Another example is EuTe, with a band gap of 2.0 eV. SnTe is a narrow-gap material. Its band gap is 0.18 eV. $E_g$(CuTeI) = 1.4 eV. BaCuTeF is a semiconductor. Its band gap is 2.3 eV.